Reported measurements

[experimental] Ti0.44Al0.56 (P4/mmm, gamma, L1_0, superlattice intrinsic fault on {111}, image-shift corrected, 298 K): stacking-fault energy = 0.18 J/m²